Experimental results

- La(OH)2Cl (1s monoclinic): unit cell (experimental) c = 6.93 Å